Laboratory data

composition & method & bond length [Å] \\
\hline
Ba2FeMoO6 (I4/mmm, tetragonal double perovskite, apical O1, x2, for Fe-O, 290 K) & experiment & 2.09 \\
Ni(BrO4)2(H2O)6 (P-3, libration corrected, for Br-O) & experiment & 1.63 \\
Er4C2I6 (Pnnm, shortest Er-I distance, for Er-I, 293 K) & experiment & 3.0483 \\
Li2Si2O5 (α, average, bridging O (Si-O-Si), for Si-O) & experiment & 1.65 \\
Ca(UO2)(UO2H)(SiO4)(SiO3OH)(H2O)4 (β-uranophane, shortest uranyl bond, second of two U sites, for U-O) & experiment & 1.76 \\
Mn (Fm-3m, γ-Mn (fcc), phase stable above 1368 K, for Mn-Mn) & experiment & 2.73 \\
SrTaO2N (I4/mcm, powder, tetragonal perovskite, mixed O/N site, two of six bonds, for Ta-(O,N)) & experiment & 2.0135 \\
K (Im-3m, bcc, for K-K) & experiment & 4.5 \\
Ru (for Ru-Ru) & experiment & 2.68 \\
CdF2 (cubic, for Cd-F) & experiment & 2.333 \\
Ca4(Si3O9)(OH)2 (foshagite, average over Ca-O polyhedra, refined structure, for Ca-O) & experiment & 2.43 \\
UIr2 (Fd-3m, MgCu2 type (C15), for U-Ir, 293 K) & experiment & 3.1132 \\